Reported measurements

- EuNiSi3: Néel temperature (experimental) 49 K
- Cr2O3 (trigonal): Néel temperature (experimental) 311 K